Fe (dilute, for Si, 1184 to 1665 K) was studied experimentally, and its diffusion prefactor D0 equals 0.2 cm²/s.

SiO2 (amorphous, for D2, 293 to 453 K) was studied experimentally, and its diffusion prefactor D0 equals 0.00015 cm²/s.

As measured, Co0.725Ni0.275 (for Co, 1436 to 1666 K) is found to have a diffusion prefactor D0 of 0.7 cm²/s.

As measured, Mg2SiO4 (Pnma, forsterite, 18O tracer, for O, 1745 to 2007 K) is found to have a diffusion prefactor D0 of 0.029 cm²/s.

As measured, Al0.468Ni0.532 (polycrystal, for Ni, 1273 to 1623 K) is found to have a diffusion prefactor D0 of 0.63 cm²/s.

As measured, Cu (chemical diffusion, 2 wt% Co, for Co, 800 to 1073 K) is found to have a diffusion prefactor D0 of 5.7 cm²/s.

As measured, Si (for Yb, 1220 to 1370 K) is found to have a diffusion prefactor D0 of 2.8e-05 cm²/s.

Zn (for Zn, along c, 473 to 688 K) was studied experimentally, and its diffusion prefactor D0 equals 0.08 cm²/s.

As measured, Ge (Fd-3m, diamond cubic, self-diffusion, for Ge) is found to have a diffusion prefactor D0 of 25 cm²/s.

Ti (polycrystal, β, high-activation-energy term of two-exponential fit, for Ni, 1203 to 1923 K) was studied experimentally, and its diffusion prefactor D0 equals 20 cm²/s.

As measured, Si (interstitial Au, for Au) is found to have a diffusion prefactor D0 of 0.00024 cm²/s.

As measured, Sb (for Sb) is found to have a diffusion prefactor D0 of 1 cm²/s.

Co0.9974Si0.0026 (for Ni, 1045 to 1321 K) was studied experimentally, and its diffusion prefactor D0 equals 0.34 cm²/s.

AgCl (for Zn, 625 to 714 K) was studied experimentally, and its diffusion prefactor D0 equals 4.5 cm²/s.

As measured, Si (for Au) is found to have a diffusion prefactor D0 of 0.00024 cm²/s.

As measured, ZnO (for Zn, 1170 to 1300 K) is found to have a diffusion prefactor D0 of 4.8 cm²/s.

Ti0.85Fe0.15 (for Nb, 1173 to 1373 K) was studied experimentally, and its diffusion prefactor D0 equals 9.9 cm²/s.

As measured, Co0.9478Mn0.0522 (polycrystal, Curie temperature to 1473 K, for Mn) is found to have a diffusion prefactor D0 of 0.501 cm²/s.

As measured, Ni (above 631 K, for H) is found to have a diffusion prefactor D0 of 0.0069 cm²/s.

As measured, Ni (for Ni, 973 to 1673 K) is found to have a diffusion prefactor D0 of 2.5 cm²/s.

Nb0.05Zr0.90Mo0.05 (polycrystal, for Nb, 1473 to 1773 K) was studied experimentally, and its diffusion prefactor D0 equals 0.31 cm²/s.

Ag (for Ag, 823 to 1173 K) was studied experimentally, and its diffusion prefactor D0 equals 0.4 cm²/s.

Au0.51Zn0.49 (β', for Zn, 701 to 923 K) was studied experimentally, and its diffusion prefactor D0 equals 0.84 cm²/s.

MgO (for Mg, 1723 to 2673 K) was studied experimentally, and its diffusion prefactor D0 equals 0.000419 cm²/s.

As measured, Ti0.7V0.3 (polycrystal, for U, 1173 to 1673 K) is found to have a diffusion prefactor D0 of 0.089 cm²/s.

As measured, NiO (for Ni) is found to have a diffusion prefactor D0 of 0.00048 cm²/s.

As measured, Ge (Fd-3m, diamond, for Ge, 822 to 1164 K) is found to have a diffusion prefactor D0 of 24.8 cm²/s.

As measured, SiO2 (amorphous, film, for He) is found to have a diffusion prefactor D0 of 0.0003 cm²/s.

GaAs (for Ag, 700 to 1250 K) was studied experimentally, and its diffusion prefactor D0 equals 0.0025 cm²/s.

CdTe (for Ag, 473 to 753 K) was studied experimentally, and its diffusion prefactor D0 equals 0.0037 cm²/s.

As measured, NaCl (diffusion from a large source, for Mn, 623 to 973 K) is found to have a diffusion prefactor D0 of 0.00348 cm²/s.

Sn (I41/amd, white tin, for Au, along c) was studied experimentally, and its diffusion prefactor D0 equals 0.0058 cm²/s.